Values from experiment

composition & method & Vickers hardness [kgf/mm²] \\
\hline
Zr (annealed, approximate guide value) & experiment & 65 \\
U (polycrystal, β, 950 K) & experiment & 30 \\
Nb0.329Ni0.138Al0.533 (P63/mmc, polycrystal, MgZn2-type Laves, grains in multiphase alloy) & experiment & 769 \\
Pt (fcc, annealed, approximate) & experiment & 40 \\